Measured properties

[measured] KNpO2CO3 (relative to NpO2, for Np): isomer shift = -12 mm/s
[measured] Na2Fe(CN)5(H2O) (relative to sodium nitroprusside, for Fe, 298 K): isomer shift = 0.12 mm/s
[measured] I2Cl6 (against ZnTe, 127I scale, for I): isomer shift = -1.27 mm/s
[measured] Fe(BF4)2(H2O)6 (relative to iron metal, deuterated, for Fe, 100 K): isomer shift = 1.2 mm/s
[measured] TeBr4 (against 125I/Cu, for Te, 78 K): isomer shift = 1.1 mm/s
[measured] Sm2Fe17N2.6 (weighted average over Fe sites, relative to room-temperature alpha-iron, for Fe, 85 K): isomer shift = 0.168 mm/s
[measured] Fe3O4 (Fd-3m, magnetite, relative to Fe metal; tetrahedral site, for Fe, 300 K): isomer shift = 0.27 mm/s
[measured] K0.9Na0.1Al1.7Fe0.2Mg0.1AlSi3O10(OH)2 (mica, against Fe metal; octahedral Fe2+, 8% of area, for Fe, 298 K): isomer shift = 1.21 mm/s
[measured] KIO4 (127I, relative to ZnTe, for I): isomer shift = 0.85 mm/s
[measured] Fe2(PO4)O (Pnma, α, Fe(II) site, relative to α-iron, for Fe, 295 K): isomer shift = 1.06 mm/s
[measured] Fe4C (Fe4N type, against alpha-Fe; cube-corner Fe site; ordered regions in aged martensite, for Fe, 80 K): isomer shift = 0.097 mm/s
[measured] TeO2 (against 125I/Cu, for Te): isomer shift = 0.73 mm/s
[measured] Pr1.105Fe4B4 (relative to α-Fe, for Fe, 300 K): isomer shift = 0.032 mm/s
[measured] NaSb(OH)6 (relative to InSb, for Sb): isomer shift = 8.9 mm/s
[measured] Y2Fe17 (P63/mmc, Th2Ni17 type, relative to alpha-Fe, 4f site, for Fe, 85 K): isomer shift = 0.324 mm/s
[measured] Fe5C2 (χ, against α-Fe; site with largest field, for Fe, 298 K): isomer shift = 0.23 mm/s
[measured] FeCl2(H2O)4 (relative to Fe metal, for Fe, 298 K): isomer shift = 1.221 mm/s
[measured] KICl4 (127I, relative to I-, for I): isomer shift = -1.55 mm/s
[measured] Nd2Fe17N2.6 (6c site, relative to room-temperature alpha-iron, for Fe, 85 K): isomer shift = 0.29 mm/s
[measured] FeCl2(H2O) (relative to iron metal, for Fe, 100 K): isomer shift = 1.07 mm/s
[measured] (Mg0.13Fe0.87)3Si2O5(OH)4 (lizardite, against Fe metal; octahedral Fe2+, 30% of area, for Fe, 298 K): isomer shift = 1.15 mm/s
[measured] ZnTe (relative to I-125 in Cu source, for Te): isomer shift = -0.16 mm/s
[measured] Fe5(PO3OH)2(PO4)2(H2O)4 (powder, hureaulite, Fe(1) site, relative to Fe metal at room temperature, for Fe, 295 K): isomer shift = 1.27 mm/s
[measured] CuFe2S3 (cubic, centre shift vs Fe, tetrahedral Fe3+, for Fe, 298 K): isomer shift = 0.22 mm/s
[measured] Np3O8 (237Np, against Th(Am) source, for Np, 77 K): isomer shift = -2.1 mm/s
[measured] Eu2Te3 (against Eu2O3, for Eu, 298 K): isomer shift = -0.14 mm/s
[measured] KAu(CN)2Br2 (relative to 197Pt/Pt source, liquid helium temperature, for Au): isomer shift = 2.7 mm/s
[measured] YBa2Cu2.955Fe0.045O7 (orthorhombic, site D, relative to Fe metal at 300 K, oxygen content nominally 7, for Fe): isomer shift = -0.11 mm/s
[measured] Na2Fe(CN)5NO(H2O)2 (relative to alpha-Fe, for Fe, 298 K): isomer shift = -0.258 mm/s
[measured] Mg0.85Fe0.15SiO3 (pyroxene, against Fe metal; octahedral Fe2+, 20% of area, for Fe, 77 K): isomer shift = 1.29 mm/s
[measured] KI (127I, relative to CuI, for I): isomer shift = -0.13 mm/s
[measured] LuFe4B (against alpha-Fe, 6i site, for Fe, 77 K): isomer shift = -0.02 mm/s